Table 7. Forbidden gap of some solids
Material	Eg (eV)
NbNi2Ga	0
CdGaInS4	2.58
Ga2Se3 (sphalerite)	1.98
YGa2	0
TlGaSnSe4	1.95
Ga2.5As1.5Se1.5	1.6